Values from experiment

## ThC2 (Cg, monoclinic)
Measured results
unit cell: b = 4.24 Å

## BI3 (P63/m, BCl3 type)
Measured results
unit cell: a = 7 Å